The band gap is 2.8 eV for LaOCuSe and 1.0 eV for Cu₃AsS₃.